Laboratory data

Cu1.60S (F-43m, geerite, calculated from X-ray cell) by measurement -> density 5.61 g/cm³
Fe2SiO4 (293 K) by measurement -> density 4.3 g/cm³
PbWO4 (I41/a, stolzite (scheelite type), X-ray density, 298 K) by measurement -> density 8.411 g/cm³
Cs2BaBr4 (Eu-doped) by measurement -> density 4.4 g/cm³
CsIO3 (X-ray density) by measurement -> density 4.99 g/cm³
HgSb4S8 (livingstonite) by measurement -> density 4.88 g/cm³
SiC (ceramic, hot pressed, zero porosity, 298 K) by measurement -> density 3.2 g/cm³
Fe3Al2Si3O12 (almandine) by measurement -> density 4.32 g/cm³
Li (initial density of shock-test sample) by measurement -> density 0.53 g/cm³
KAlSi2O6 (leucite, natural mineral, specific gravity) by measurement -> density 2.47 g/cm³
KHSO4 (mercallite, artificial crystals) by measurement -> density 2.322 g/cm³
Pb0.86La0.14(Zr0.65Ti0.35)0.965O3 (ceramic, PLZT 14/65/35) by measurement -> density 7.45 g/cm³
Ba(Yb0.5Ta0.5)O3 (perovskite-type) by measurement -> density 8.147 g/cm³
TiO2 (C2/m, TiO2(B)) by measurement -> density 3.73 g/cm³
Ca3Al2Si3O12 (grossular) by measurement -> density 3.6 g/cm³
NaAl11O17 (β-Al2O3) by measurement -> density 3.25 g/cm³
Be3N2 (β) by measurement -> density 2.696 g/cm³
Pu (Fm-3m, δ, fcc) by measurement -> density 15.92 g/cm³
P (white, cubic, 293 K) by measurement -> density 1.82 g/cm³
ZnTe (F-43m, sphalerite type, 298 K) by measurement -> density 5.641 g/cm³
SiC (α, whiskers with 10-20% particles) by measurement -> density 3.2 g/cm³
Ca0.835Mg0.67Al10.33O17 (β''-Al2O3) by measurement -> density 3.295 g/cm³
SmS2 by measurement -> density 5.66 g/cm³
CaSiO3 (wollastonite 2M, X-ray density) by measurement -> density 2.9 g/cm³